Measurements on Pr0.69B6 (Pm-3m, CaB6 type) yield a unit cell of a = 4.136 Å.